Reported measurements

Q: What diffusion coefficient has been measured for Ge (implanted layer, 300 nm SiO2 mask, for Sb, 873 K)?
A: 1.2e-13 cm²/s.

Q: What diffusion coefficient has been measured for CoO (self-diffusion, Co-deficient, O2 pressure 435.698 hPa, for Co, 1273 K)?
A: 2.3e-09 cm²/s.

Q: What diffusion coefficient has been measured for Ni0.78Cr0.22 (alloy with 20 wt% Cr, for Cr, 1273 K)?
A: 2e-11 cm²/s.

Q: What diffusion coefficient has been measured for Fe (α, for C, 973 K)?
A: 6.1e-07 cm²/s.

Q: What diffusion coefficient has been measured for AgMg (50.19 at.% Mg, for Mg, 1073.8 K)?
A: 3.36e-09 cm²/s.

Task: give the experimental result for Si (for B, 1323 K).
Answer: diffusion coefficient 3.3e-14 cm²/s

Task: give the experimental result for WO3 (crystalline, for H).
Answer: diffusion coefficient 2e-11 cm²/s

Task: give the experimental result for GaAs (unmasked, Ga + 0.1% Zn source, surface Zn 2.7e18 cm-3, for Zn, 1273 K).
Answer: diffusion coefficient 2.9e-12 cm²/s

Task: give the experimental result for Ag0.934Sn0.066 (polycrystal, for Ag, 946 K).
Answer: diffusion coefficient 1.77e-10 cm²/s

Task: give the experimental result for Si (for P, 1273 K).
Answer: diffusion coefficient 1e-14 cm²/s

Q: What diffusion coefficient has been measured for Ni0.58Al0.42 (Pm-3m, B2, self-diffusion, for Ni, 1273 K)?
A: 5e-10 cm²/s.

Task: give the experimental result for Au (for Au, 1193 K).
Answer: diffusion coefficient 2e-09 cm²/s